Experimental results

[experimental] Ag0.9868Pb0.0132 (polycrystal, for Pb, 973 to 1073 K): activation energy of diffusion = 161.2 kJ/mol